Experiment gives (ZrO2)0.845(Y2O3)0.155 (cubic) an elastic constant C11 of 397.6 GPa.
Experiment gives Cu0.72Zn0.28 (28% Zn) an elastic constant C11 of 147 GPa.
Experiment gives Fe (Im-3m, bcc, 300 K) an elastic constant C11 of 230.4 GPa.
Experiment gives Mg2Sn (300 K) an elastic constant C11 of 82.4 GPa.